Laboratory data

composition, source, work function [eV]
CeB6, lab-measured, 2.6
Ta (clean surface in vacuum), lab-measured, 4.33
"Ir (polycrystal, Richardson value with fitted prefactor)", lab-measured, 5.3
"As (polycrystal, not well substantiated)", lab-measured, 3.75